Values from experiment

Cs11O3 (P21/c, mean of shortest metal-metal contacts within cluster, for Cs-Cs) | lab-measured | bond length 3.67 Å
Sr(N3)2 (shorter of two Sr-N sets, orthorhombic, for Sr-N) | lab-measured | bond length 2.63 Å
PtBr3 (average, Pt(II) site, for Pt-Br) | lab-measured | bond length 2.445 Å
Se (P21/c, α monoclinic, for Se-Se) | lab-measured | bond length 2.336 Å
Tc (P63/mmc, hcp, 99Tc isotope, for Tc-Tc) | lab-measured | bond length 2.703 Å
Te4O9 (Te(IV) site, longest of four bonds, for Te-O) | lab-measured | bond length 2.144 Å
Fe90Zr10 (amorphous, for Fe-Fe) | lab-measured | bond length 2.415 Å
Na(UO2)BO3 (Pbcm, orthorhombic, shortest of three B-O distances, for B-O) | lab-measured | bond length 1.347 Å